Laboratory data

- NiF2 (61Ni, relative to 15% Cr/Ni alloy, for Ni, 80 K): isomer shift (experimental) 0.126 mm/s
- Co (hexagonal, against alpha-Fe, absorber convention, 57Fe probe at Co site, for Fe): isomer shift (experimental) 0.01 mm/s
- FeCO3 (siderite, relative to alpha-iron; mineral in R-coal sample, for Fe, 298 K): isomer shift (experimental) 1.24 mm/s
- Ag (dilute Au impurity in host (197Pt-doped), relative to Au metal, for Au, 4.2 K): isomer shift (experimental) 2.1 mm/s
- Fe0.773Al0.227 (disordered bcc, mean, relative to alpha-Fe, disordered alloy, for Fe): isomer shift (experimental) 0.086 mm/s
- W (dilute 57Co(57Fe) impurity in the bulk lattice; shift of K4Fe(CN)6 absorber relative to this source matrix, for Fe): isomer shift (experimental) -0.18 mm/s
- Eu2(HPO4)3 (against Eu2O3, for Eu, 298 K): isomer shift (experimental) -0.34 mm/s
- YbB6 (relative to YbAl2, for Yb, 4.2 K): isomer shift (experimental) -0.22 mm/s
- (NH4)2TeCl6 (against 125Sb/125mTe(Cu) source, for Te, 80 K): isomer shift (experimental) 1.54 mm/s
- SnF2 (monoclinic, relative to SnO2, for Sn): isomer shift (experimental) 3.67 mm/s
- Sb2O4 (α, Sb(III) site, relative to 121Sb in SnO2, for Sb, 80 K): isomer shift (experimental) -14.36 mm/s
- SmTe (relative to 149Eu in EuF3 source, for Sm): isomer shift (experimental) -0.72 mm/s
- (Ca0.98Na0.03)(Mg0.68Al0.16Fe0.10Ti0.04)(Si1.77Al0.23)O6 (C2/c, powder, diopside, Fe3+, against alpha-Fe, for Fe, 470 K): isomer shift (experimental) 0.26 mm/s
- Fe7C3 (film, relative to α-Fe; site with 162 kOe, for Fe, 298 K): isomer shift (experimental) 0.15 mm/s
- FeTe1.97 (powder, doublet I, relative to Co57 in Pd source, for Fe, 298 K): isomer shift (experimental) 0.31 mm/s
- Pt0.3Cu0.7 (195Pt 130 keV transition, relative to Pt metal, for Pt, 4.2 K): isomer shift (experimental) -0.72 mm/s